Measurements on InSb (approximate value, 300 K) yield a hole mobility of 750 cm²/(V s). Measurements on PbS (300 K) yield a hole mobility of 650 cm²/(V s). By experiment, one obtains for GaP (film, 1e+14 carriers per cm³, p-type epitaxial CVD film, >0.4 um thick, 298 K) a hole mobility of 150 cm²/(V s). Measurements on Sb2Te3 (lightly doped, 300 K) yield a hole mobility of 270 cm²/(V s). Measurements on InAs (F-43m, zincblende, 300 K) yield a hole mobility of 450 cm²/(V s). Measurements on GaAs (lightly doped, 300 K) yield a hole mobility of 330 cm²/(V s). By experiment, one obtains for ZnTe (film, 2.4e+13 carriers per cm³, zincblende, p-type, polycrystalline, 1 at.% Cu, annealed at 250 C, Hall, 298 K) a hole mobility of 6.9 cm²/(V s). Measurements on BiCuSeO (2.8e+17 carriers per cm³, undoped, p-type, Hall, 473 K) yield a hole mobility of 91 cm²/(V s). By experiment, one obtains for Si (1e+17 carriers per cm³, 300 K) a hole mobility of 350 cm²/(V s). Measurements on Si (lightly doped p-type, 298 K) yield a hole mobility of 450 cm²/(V s). By experiment, one obtains for SiC (F-43m, 3C, maximum, 300 K) a hole mobility of 40 cm²/(V s). By experiment, one obtains for CoSb3 (3.6e+18 carriers per cm³, skutterudite, 298 K) a hole mobility of 2060 cm²/(V s).